Experimental results

Measurements on PbSe (1273 K) yield a density of 7.642 g/cm³.

Measurements on SiC (theoretical density) yield a density of 3.2 g/cm³.

By experiment, one obtains for Sn (printed as specific gravity) a density of 7.29 g/cm³.

By experiment, one obtains for Pu5Pt3 (P63/mcm, Mn5Si3 type, X-ray density) a density of 15.57 g/cm³.

Measurements on ZnSe (polycrystal, hot-pressed) yield a density of 5.27 g/cm³.

By experiment, one obtains for K2NbF7 (P21/c, monoclinic) a density of 3.21 g/cm³.

By experiment, one obtains for Fe4Be3(SiO4)3S (danalite, calculated from X-ray cell) a density of 3.41 g/cm³.

By experiment, one obtains for Ti (β, bcc, 1173 K) a density of 4.32 g/cm³.

Measurements on Nd9.5Sn1.8S16 (cubic, experimental) yield a density of 5.58 g/cm³.

By experiment, one obtains for CoB (orthorhombic) a density of 7.32 g/cm³.

By experiment, one obtains for ZnS (P63mc, wurtzite, calculated from X-ray cell) a density of 4.1 g/cm³.

Measurements on Ta (Im-3m, bcc, 293 K) yield a density of 16.69 g/cm³.

By experiment, one obtains for La2(SO4)3(H2O)9 (hexagonal, 298 K) a density of 2.82 g/cm³.

Measurements on Al2O3 (ceramic, typical value) yield a density of 3.9 g/cm³.

By experiment, one obtains for Ga4Sb36S60 (amorphous) a density of 4.133 g/cm³.

Measurements on RhNiAs (P4/nmm, zaccariniite, Cu2Sb type, synthetic, directly measured) yield a density of 10.09 g/cm³.

Measurements on I (orthorhombic C, 298 K) yield a density of 4.93 g/cm³.

By experiment, one obtains for Mn6VSi5O18(OH) (P21/c, medaite, mineral, some As substituting for V) a density of 3.7 g/cm³.

Measurements on Cu3AsS4 (enargite, natural mineral, 1.1% Sb, 0.8% Fe) yield a density of 4.46 g/cm³.

By experiment, one obtains for W (Im-3m, A2) a density of 19.35 g/cm³.

By experiment, one obtains for Xe (solid, 0 K) a density of 3.779 g/cm³.

Measurements on Na2SO4 yield a density of 2.698 g/cm³.

By experiment, one obtains for P (orthorhombic) a density of 2.69 g/cm³.

By experiment, one obtains for Li (175 K) a density of 0.55 g/cm³.